Values from experiment

Experiment gives W (at 826.6 nm) a refractive index of 3.48. Experiment gives Cr2O3 (powder, at 589 nm, pigment) a refractive index of 2.5.